Experiment gives I (4d5/2, from valence band top, for I) a core-level binding energy of 48.9 eV.
Experiments find that Ta2O5 (O 1s, oxide component, clean surface, referenced to C 1s at 285.0 eV, for O, 298 K) has a core-level binding energy of 530.6 eV.
Experiments find that Zr (film, 3d5/2, metallic component in 1 nm oxygen-deficient yttria-stabilised zirconia film on Si, C 1s at 285.0 eV, for Zr) has a core-level binding energy of 178.8 eV.
Experiment gives AlF1.4(OH)1.6(H2O)1 (powder, pyrochlore, Al 2p, charge reference C 1s 285 eV, for Al) a core-level binding energy of 75.4 eV.